Laboratory data

According to lab measurements, HoP (for Ho) has an effective paramagnetic moment of 10.2 μB.

According to lab measurements, NdFe2Al10 (Curie behaviour above 50 K, for Nd) has an effective paramagnetic moment of 3.7 μB.

In the laboratory, MnGeO3 (high-pressure phase, for Mn) shows an effective paramagnetic moment of 5.86 μB.

According to lab measurements, PrOs4P12 (Im-3, filled skutterudite, for Pr) has an effective paramagnetic moment of 3.63 μB.

In the laboratory, UFe2Al10 (YbFe2Al10 type, Curie-Weiss fit above 150 K, for U, along [001]) shows an effective paramagnetic moment of 3.14 μB.

In the laboratory, Cs2Cr(SO4)2 (for Cr, 90 K) shows an effective paramagnetic moment of 4.2 μB.

In the laboratory, Na3Li3Fe2F12 (Ia-3d, powder, garnet, for Fe) shows an effective paramagnetic moment of 5.66 μB.

According to lab measurements, Ni0.1Mg0.9Al2O4 (Fd-3m, powder, spinel, quenched from 1273 K, for Ni) has an effective paramagnetic moment of 3.23 μB.

According to lab measurements, MnSi (P213, B20, Curie-Weiss fit, paramagnetic phase, for Mn) has an effective paramagnetic moment of 2.2 μB.

According to lab measurements, HoPt2 (for Ho) has an effective paramagnetic moment of 10.6 μB.

According to lab measurements, UOS (P4/nmm, PbFCl type, Curie-Weiss fit above 450 K transition, for U) has an effective paramagnetic moment of 3.13 μB.

According to lab measurements, UHg2 (P6/mmm, AlB2 type, for U) has an effective paramagnetic moment of 3.2 μB.

According to lab measurements, UAlNi4 (F-43m, UNi5 type, for U) has an effective paramagnetic moment of 2.92 μB.

According to lab measurements, Rb2Cr(SO4)2(H2O)6 (for Cr, 90 K) has an effective paramagnetic moment of 4.94 μB.

In the laboratory, PrH2.7 (for Pr) shows an effective paramagnetic moment of 3.36 μB.

According to lab measurements, Co (from Curie constant above Curie point, for Co) has an effective paramagnetic moment of 3.13 μB.

According to lab measurements, SmH2 (apparent moment at ordinary temperatures, for Sm) has an effective paramagnetic moment of 1.625 μB.

According to lab measurements, U2N3 (β, for U) has an effective paramagnetic moment of 1.9 μB.

According to lab measurements, CrSO4(H2O)6 (Curie-Weiss fit, for Cr, 54 to 400 K) has an effective paramagnetic moment of 4.82 μB.

According to lab measurements, Sm2(SO4)3(H2O)8 (from susceptibility at T, not Curie-Weiss fit, for Sm, 74 K) has an effective paramagnetic moment of 0.91 μB.

In the laboratory, Ho2Se3 (for Ho) shows an effective paramagnetic moment of 11 μB.

According to lab measurements, Cr(ClO4)2(H2O)6 (for Cr, 295 K) has an effective paramagnetic moment of 5.02 μB.

According to lab measurements, K2ReCl6 (for Re, 300 K) has an effective paramagnetic moment of 3.25 μB.